By experiment, one obtains for Mg (chemical diffusion, 0.01 at.% Pu, for Pu, 748 K) a diffusion coefficient of 2.5e-10 cm²/s.
Measurements on La0.9Sr0.1CoO3 (tracer, oxygen-deficient (3-delta), pO2 4.5 kPa, for O, 1273 K) yield a diffusion coefficient of 2e-08 cm²/s.